{"formula": "ZnO (in the basal plane)", "source": "measured", "static permittivity": 8.2}